compound	bulk plasmon energy (measured) [eV]
C (graphite, pi + sigma electron plasmon, broad peak)	25
CeB6	2
Al2O3 (amorphous)	23
InSb (loss from In 3d5/2 line)	13
Sb (averaged over plasmon momenta, slightly above long-wavelength limit)	16
Ti (film)	16
HfSe2 (all 16 valence electrons, q perpendicular to c, in the basal plane)	19
Si (at zero wave vector)	17